By experiment, one obtains for (ThO2)0.92(Y2O3)0.08 (Fm-3m, fluorite, oxygen pressure below 1e-5 atm, for O, 1673 to 1873 K) an activation energy of ionic conduction of 1.95 eV. Measurements on LiNbO3 (protonic, congruent, undoped, for H) yield an activation energy of ionic conduction of 1.23 eV. Measurements on NaSbO3 (cubic, cubic structure stabilised by NaF, for Na) yield an activation energy of ionic conduction of 0.35 eV. Measurements on KCl (intrinsic, cation vacancies, for K) yield an activation energy of ionic conduction of 1.66 eV.